Laboratory data

Ce (Im-3m, bcc) by measurement -> melting point 1070 K
CuAlTe2 by measurement -> melting point 1160 K
ZnSe (F-43m, zincblende, Cr2+-doped laser crystal) by measurement -> melting point 1800 K
PuS by measurement -> melting point 2620 K
CaO by measurement -> melting point 3220 K
Xe (solid) by measurement -> melting point 162 K
KCdCl3 by measurement -> melting point 713 K
BeO (alpha) by measurement -> melting point 2840 K
Cr3Si by measurement -> melting point 2040 K
Pt by measurement -> melting point 2050 K
InTe by measurement -> melting point 968 K
HfO2 (approximate) by measurement -> melting point 3050 K